Reported measurements

SiO2 (amorphous, at 3000 nm, fused silica) | experimental | refractive index 1.4